formula & method & linear thermal expansion coefficient [10⁻⁶/K] \\
\hline
Pd (fcc, 293 to 313 K) & experiment & 11.8 \\
BeO (ceramic) & experiment & 4.8 \\
USi3 (293 to 1223 K) & experiment & 16.3 \\
C (Fd-3m, diamond, natural diamond, 100 K) & experiment & 0.05 \\
Ni (273 to 573 K) & experiment & 14.5 \\
Be3Al2Si6O18 (P6/mcc, beryl, along c, 273 K) & experiment & -1.52 \\
CrN (film, industrial PVD coating) & experiment & 9.4 \\
Pb (100 K) & experiment & 25.4 \\